Measured properties

- ReO3 (cubic, Hill average from single-crystal elastic constants, 293 K): shear modulus (experimental) 126 GPa